- Nb3Ge (Pm-3n, A15): unit cell (experimental) a = 5.15 Å
- CsZnTiF6 (Fd-3m, RbNiCrF6 type): unit cell (experimental) a = 10.5 Å
- AuPb2BiTe2S3 (buckhornite, orthorhombic): unit cell (experimental) c = 9.32 Å
- Rb0.25MnO2 (2x4 tunnel structure, C2/m setting): unit cell (experimental) a = 14.19 Å, b = 2.85 Å, c = 24.34 Å
- AuBr3 (P21/c setting): unit cell (experimental) a = 6.83 Å, b = 20.41 Å, c = 8.11 Å
- GdCo11.5Fe0.5B6 (R-3m, SrNi12B6 type, 200 K): unit cell (experimental) a = 9.45 Å, c = 7.44 Å
- Al74Pd21Mg5 (decagonal quasicrystal, rounded period along tenfold axis, along c): unit cell (experimental) c = 16 Å
- TaC0.99 (Fm-3m, B1, C-rich phase boundary): unit cell (experimental) a = 4.46 Å
- CaAl2Si4O12(H2O)6 (R-3m, chabazite): unit cell (experimental) a = 13.78 Å, c = 14.97 Å
- (TeO)0.86Mo7.48V1.52NbO28 (powder, M1): unit cell (experimental) a = 21.13 Å, b = 26.65 Å, c = 4.01 Å
- MgCO3(H2O)5 (lansfordite): unit cell (experimental) a = 12.51 Å, b = 7.57 Å, c = 7.35 Å
- Al4(OH)8Si4O10(H2O)4 (halloysite (endellite)): unit cell (experimental) a = 5.15 Å, b = 8.9 Å
- AgNd5S8 (I-43d, Th3P4 type): unit cell (experimental) a = 8.52 Å
- CrBe12: unit cell (experimental) a = 7.22 Å, c = 4.17 Å
- Er2Ni3B6 (298 K): unit cell (experimental) a = 7.7 Å, b = 8.63 Å, c = 3.46 Å
- Rb2O (cF12): unit cell (experimental) a = 6.75 Å
- Na4K2Ca2Si6Al6O24(SO4)Cl2 (P63/m, davyne): unit cell (experimental) a = 12.71 Å, c = 5.37 Å
- TaSe2 (R3m, 6R): unit cell (experimental) a = 3.46 Å
- Ni53Mn23.5Ga23.5 (Fm-3m, polycrystal, L2_1 austenite, melt-spun ribbon annealed at 1073 K): unit cell (experimental) a = 5.83 Å
- K2Pt4S6 (second hexagonal modification): unit cell (experimental) c = 12.77 Å
- Mg3Si2O5(OH)4 (P31m, lizardite, natural serpentinite sample): unit cell (experimental) a = 5.33 Å
- EuTiO2.7H0.3 (cubic perovskite): unit cell (experimental) a = 3.91 Å
- NaBr (Fm-3m, rock-salt (B1), 298 K): unit cell (experimental) a = 5.96 Å
- Mo2VS4 (powder, Cr3S4 type): unit cell (experimental) a = 5.95 Å, b = 3.24 Å, c = 11.67 Å
- Ca1.31Na4.32(OH)0.94(SO4)3 (P63/m, cesanite): unit cell (experimental) a = 9.45 Å, c = 6.89 Å
- InGaZnO4 (R-3m, (1,1)-type): unit cell (experimental) a = 3.29 Å
- Nb3CrAl2C (Fd-3m, eta (filled Ti2Ni type)): unit cell (experimental) a = 11.71 Å
- CuVO3 (α, 298 K): unit cell (experimental) a = 12.86 Å, c = 7.19 Å
- Pd3P0.8H0.17 (Fe3C type, at 500 kPa gas pressure): unit cell (experimental) a = 5.71 Å, b = 7.54 Å, c = 5.13 Å
- Ni0.25Mg0.75Al2O4 (Fd-3m, powder, spinel, quenched from 1673 K, 294 K): unit cell (experimental) a = 8.08 Å
- Na5W3O9F5 (chiolite type, monoclinic, detwinned crystal): unit cell (experimental) a = 7.36 Å, b = 10.63 Å, c = 7.36 Å
- CaMgSiO4 (monticellite, olivine type): unit cell (experimental) a = 4.83 Å, b = 11.08 Å, c = 6.38 Å